| compound | diffusion prefactor D0 [cm²/s], measured |
|---|---|
| Cu (for Ga) | 0.55 |
| GaAs (for Cr, 1023 to 1273 K) | 2.04e-06 |
| U (for Nb, 1064 to 1375 K) | 0.049 |
| SiC (P63mc, 6H, for B, 2073 to 2523 K) | 160 |
| Bi2Te3 (C33, for Ag, in the basal plane, 373 to 773 K) | 0.0022 |
| Fe0.9087Cr0.0913 (polycrystal, for Fe, 1173 to 1313 K) | 0.12 |
| CdTe (saturated Te pressure, for In, 773 to 1123 K) | 0.00065 |
| Mo0.852W0.148 (for W, 1773 to 2473 K) | 2.4 |